Measured properties

- LaOHCO3 (P-62c): unit cell (experimental) a = 4.21 Å, c = 5.04 Å
- As (α-metallic, 299 K): unit cell (experimental) a = 3.76 Å, c = 10.55 Å